formula	density (measured) [g/cm³]
Ca4Mn6Si4O16(OH)8(H2O)18 (kittatinnyite, calculated from X-ray cell)	2.6
K2Te (Fm-3m, fluorite)	2.5
Ca5(PO4)2SiO4 (silicocarnotite)	3.1
Mg2V2O7 (triclinic, calculated from unit cell)	3.3
CaFeH6(MoO4)4(PO4)(H2O)6 (melkovite)	3
BiB3O6	5
PbSeO3 (monoclinic, X-ray density)	7.1
K2PtCl6 (cubic, 297 K)	3.5
CoFe2O4 (Fd-3m, ceramic, spinel, theoretical density from X-rays)	5.3
ZnGa2S4 (direct experimental density, not x-ray)	3.8
MnPb8(Si2O7)3 (barysilite)	6.7
Sn (polycrystal, white, tetragonal, 293 K)	7.3